Laboratory data

compound & method & hole mobility [cm²/(V s)] \\
\hline
Si0.873Ge0.127 (p-type, acceptors 1.4e16 cm-3, relaxed, drift, 300 K) & experiment & 303 \\
GaAs (film, 7.4e+18 carriers per cm³, p-type, Zn-doped, 1.0 um (100) heteroepitaxial film on oxide) & experiment & 84 \\
Si (lattice mobility, intrinsic material, drift, 300 K) & experiment & 480 \\
Te (3.3e+14 carriers per cm³, p-type, Hall, 77 K) & experiment & 9000 \\
ZnSe (film, p-type, N-doped epilayer, hole density 2.20e17 cm-3 at 293 K, Hall, 77 K) & experiment & 147.1 \\
InSb (highest reliable value, 77 K) & experiment & 10000 \\
ZnO (film, 3.8e+19 carriers per cm³, p-type, Ga-N co-doped, spray pyrolysis) & experiment & 4.34 \\
Cu2O (highest reported value) & experiment & 100 \\
Cd0.9Zn0.1Te (high purity, 300 K) & experiment & 120 \\
Si (film, 1.7 um thick epitaxial film, 300 K) & experiment & 160 \\
Si (Fd-3m, diamond, acceptor density about 1e15 cm-3, 300 K) & experiment & 450 \\
GaAs (low doping, 300 K) & experiment & 400 \\
GeS (orthorhombic, 300 K) & experiment & 70 \\
InP (2e+17 carriers per cm³, p-type, Cd doped, approximate value) & experiment & 80 \\
Ag2SnTe3 (5e+17 carriers per cm³, 300 K) & experiment & 600 \\
Se (amorphous, trap-limited drift mobility, drift, 293 K) & experiment & 0.14 \\